Q: What unit cell has been measured for Cs11O3 (223 K)?
A: a = 17.54 Å, b = 9.19 Å, c = 24.02 Å.